{"formula": "Fe (α, for Si, 1100 to 1173 K)", "source": "experimental", "activation energy of diffusion [kJ/mol]": 229}
{"formula": "Cu0.795Sn0.205 (polycrystal, δ, for Cu, 713 to 848 K)", "source": "experimental", "activation energy of diffusion [kJ/mol]": 129}
{"formula": "Fe (Im-3m, α, paramagnetic, for Sb, 1040 to 1173 K)", "source": "experimental", "activation energy of diffusion [kJ/mol]": 270}
{"formula": "Pr (Im-3m, β, for Pr, 1075 to 1150 K)", "source": "experimental", "activation energy of diffusion [kJ/mol]": 123}